B (R-3m, β-B) | experimental | Vickers or Knoop hardness 20.15 GPa
MoC (hexagonal) | experimental | Vickers or Knoop hardness 17.65 GPa
Mo2C (P63/mmc, β, Fe2N type) | experimental | Vickers or Knoop hardness 14.7 GPa